Laboratory data

Measurements on Tl2SeO4 (uncertainty ±22, 298 K) yield a standard entropy of 214.4 J/(mol K). Measurements on Al2TiO5 (rhomb, 298 K) yield a standard entropy of 109.6 J/(mol K). Measurements on SiO2 (α-quartz, 298 K) yield a standard entropy of 41.8 J/(mol K). Measurements on TiH2 (cubic, 298 K) yield a standard entropy of 30 J/(mol K). By experiment, one obtains for Se (hexagonal, black, 298 K) a standard entropy of 42.4 J/(mol K). Measurements on Sn (white tin, 298 K) yield a standard entropy of 51.46 J/(mol K). Measurements on Ca2Al4Si12O32(H2O)8 (yugawaralite, 298 K) yield a standard entropy of 1219.6 J/(mol K). Measurements on Ag2S (P21/c, acanthite, 298 K) yield a standard entropy of 144 J/(mol K). Measurements on NaAlSi3O8 (P-1, low albite, 298.15 K) yield a standard entropy of 207.1 J/(mol K). By experiment, one obtains for Cr2O3 (298.15 K) a standard entropy of 81.199 J/(mol K). By experiment, one obtains for ZrTiO4 (298 K) a standard entropy of 116.7 J/(mol K). By experiment, one obtains for NH4Cl (solid, 298 K) a standard entropy of 94.98 J/(mol K). Measurements on Na4P2O7 (298 K) yield a standard entropy of 270.29 J/(mol K). By experiment, one obtains for CoSO4(H2O)7 (298.15 K) a standard entropy of 406.05 J/(mol K). Measurements on CuSO4(H2O) (monoclinic, 298 K) yield a standard entropy of 145.1 J/(mol K). Measurements on Sr (α, 298 K) yield a standard entropy of 52.3 J/(mol K).